Values from experiment

HoCu2Si2 (for Ho) | lab-measured | ordered moment 6.5 μB
BiMnO3 (C2, powder, monoclinic perovskite, for Mn, 20 K) | lab-measured | ordered moment 3.2 μB
FePd3 (Pm-3m, Cu3Au type, for Fe) | lab-measured | ordered moment 2.7 μB
Nd2Fe12Si2B (P42/mnm, 8j2 site, for Fe, 2 K) | lab-measured | ordered moment 2.9 μB
CeAl2Ga2 (for Ce, along c) | lab-measured | ordered moment 1.18 μB
NdBa2Cu3O6.1 (tetragonal, Cu plane site, low temperature, below second magnetic transition, for Cu) | lab-measured | ordered moment 0.81 μB
ErNi4B (for Er, along c, 1.6 K) | lab-measured | ordered moment 8.7 μB
NaFeO2 (Pna21, β, for Fe, 290 K) | lab-measured | ordered moment 4.2 μB